Laboratory data

- InSb (labelled high frequency): static permittivity (experimental) 18
- EuTiTaO6 (ceramic, aeschynite, microwave frequency, approximate): static permittivity (experimental) 41
- BaNi2AlFe15O27 (polycrystal, W-type hexaferrite, at 9.5 GHz, isotropic sample, 298 K): static permittivity (experimental) 14
- InP (F-43m, zincblende, 300 K): static permittivity (experimental) 12
- BaTiO3 (along ferroelectric axis, approximate, along c, 298 K): static permittivity (experimental) 160
- Al2O3 (in the basal plane): static permittivity (experimental) 9.3
- Na2HAsO4(H2O)12 (along b): static permittivity (experimental) 5.9
- SiO2 (amorphous, film, low frequency, typical passivation layer): static permittivity (experimental) 3.5